Experimental results

- Fe0.9938Mo0.0062 (for Fe, 973 to 1163 K): diffusion prefactor D0 (experimental) 110000 cm²/s
- Au (Fm-3m, fcc, for Au, 1123 to 1323 K): diffusion prefactor D0 (experimental) 0.107 cm²/s
- KAlSi3O8 (orthoclase, for Rb): diffusion prefactor D0 (experimental) 38 cm²/s
- Si (for Au): diffusion prefactor D0 (experimental) 0.00024 cm²/s
- KBr (powder, for Tl, 449 to 483 K): diffusion prefactor D0 (experimental) 1290 cm²/s
- Ti (α, chemical diffusion, for Ga, 873 to 1133 K): diffusion prefactor D0 (experimental) 0.00044 cm²/s
- Si0.5Ge0.5 (film, relaxed, for As, 1023 to 1293 K): diffusion prefactor D0 (experimental) 18 cm²/s
- Y2O3 (for O, 1373 to 1773 K): diffusion prefactor D0 (experimental) 7.3e-06 cm²/s
- WC0.98 (for W, 2403 to 2573 K): diffusion prefactor D0 (experimental) 7.33 cm²/s
- Ti (β, chemical diffusion, solid solution range, for O, 1223 to 1687 K): diffusion prefactor D0 (experimental) 1.6 cm²/s
- Te (for Te, along c): diffusion prefactor D0 (experimental) 130 cm²/s
- Fe (α, for C): diffusion prefactor D0 (experimental) 0.011 cm²/s
- Pd0.95Cu0.05 (for T): diffusion prefactor D0 (experimental) 0.0046 cm²/s
- Al (for Cr, 773 to 923 K): diffusion prefactor D0 (experimental) 2400 cm²/s
- UN (Fm-3m, polycrystal, rock-salt, for N, 1773 to 2173 K): diffusion prefactor D0 (experimental) 0.00026 cm²/s
- Au (for Pd, 973 to 1273 K): diffusion prefactor D0 (experimental) 0.076 cm²/s